{"formula": "CuCr2Te4 (Fd-3m, spinel, 4 K)", "source": "experimental", "saturation moment per atom [μB]": 0.7}
{"formula": "Sr2FeMoO6 (polycrystal, tetragonal double perovskite, partial Fe/Mo disorder, annealed 1100 C)", "source": "experimental", "saturation moment per atom [μB]": 0.27}
{"formula": "Pr2Fe14B (tetragonal R2Fe14B, 300 K)", "source": "experimental", "saturation moment per atom [μB]": 1.8}
{"formula": "Fe (Im-3m, bcc)", "source": "experimental", "saturation moment per atom [μB]": 2.2}
{"formula": "La0.8Sr0.2Co0.95Al0.05O3 (polycrystal, approximate, at high field up to 7 T, 2 K)", "source": "experimental", "saturation moment per atom [μB]": 0.2}
{"formula": "GdCo11Ti (I4/mmm, ThMn12 type, 77 K)", "source": "experimental", "saturation moment per atom [μB]": 0.6}
{"formula": "NiMn2O4 (cation distribution parameter y = 0.93, 4.2 K)", "source": "experimental", "saturation moment per atom [μB]": 0.25}
{"formula": "GdFeAl (P63/mmc, MgZn2 type)", "source": "experimental", "saturation moment per atom [μB]": 1.9}
{"formula": "Sr2FeMoO6 (film, double perovskite, film on SrTiO3, grown under Ar)", "source": "experimental", "saturation moment per atom [μB]": 0.4}
{"formula": "Li0.5Fe1.75Cr0.75O4 (spinel)", "source": "experimental", "saturation moment per atom [μB]": 0.19}
{"formula": "Pr3Co13B2", "source": "experimental", "saturation moment per atom [μB]": 1.2}
{"formula": "Co0.833Cr0.167 (extrapolated to 0 K from magnetisation)", "source": "experimental", "saturation moment per atom [μB]": 0.64}
{"formula": "Co (fcc)", "source": "experimental", "saturation moment per atom [μB]": 1.7}
{"formula": "Na2Fe2F7 (weberite, 4.2 K)", "source": "experimental", "saturation moment per atom [μB]": 0.068}
{"formula": "MnBi (low-temperature phase)", "source": "experimental", "saturation moment per atom [μB]": 2}
{"formula": "Mn1.89Ti1.11O4 (Fd-3m, spinel)", "source": "experimental", "saturation moment per atom [μB]": 0.089}